Laboratory data

Experiment gives Fe0.198Ni0.802 a density of 8.64 g/cm³.
Experiments find that Pb2Pd3 (plumbopalladinite, hexagonal) has a density of 12.4 g/cm³.
Experiment gives Ba8Ga16Ge30 (Pm-3n, type-I clathrate) a density of 5.84 g/cm³.
Experiment gives Mo0.516Nb0.484 (298 K) a density of 9.44 g/cm³.
Experiment gives PbSe (Fm-3m, clausthalite, calculated from cell) a density of 8.28 g/cm³.
Experiments find that MoO3 (molybdite, 299 K) has a density of 4.71 g/cm³.
Experiments find that Rb2S (Fm-3m, C1) has a density of 2.912 g/cm³.
Experiments find that XeF4 (solid) has a density of 4 g/cm³.
Experiment gives Ca2Al2SiO7(H2O)8 (strätlingite) a density of 1.95 g/cm³.
Experiments find that P (P4 (white)) has a density of 1.8232 g/cm³.
Experiments find that Ag6HgSiSe6 (orthorhombic γ-phase, calculated from X-ray cell) has a density of 6.929 g/cm³.
Experiments find that ZrO2 (baddeleyite, specific gravity of pigment) has a density of 5.69 g/cm³.